Reported measurements

formula, source, density [g/cm³]
Sm2SiO5 (monoclinic), experimental, 6.4
"Mg2V2O7 (triclinic, calculated from X-ray cell)", experimental, 3.3
MgHPO4(H2O)3 (orthorhombic), experimental, 2.1
Hf2Be17 (rhombohedral), experimental, 4.8
"PbS (galena, specific gravity of natural crystal, 298 K)", experimental, 7.4
LaOF, experimental, 6
"CdTe (P63mc, wurtzite, 300 K)", experimental, 5.9
"TlFeS2 (raguinite, calculated from measured cell)", experimental, 6.3
"Ag (specific gravity, water at 0 C = 1)", experimental, 11
"MgCr2O4 (Fd-3m, spinel, calculated from cell)", experimental, 4.4
"NaPd3Sn2 (P6/mmm, CeCo3B2 type, directly measured, not X-ray density)", experimental, 7.8
Zr2Al3C4 (ceramic), experimental, 4.7
Nb2C, experimental, 7.8
KCaI3 (Eu-doped), experimental, 3.8
ZnF2 (298 K), experimental, 5
SrCO3 (strontianite), experimental, 3.8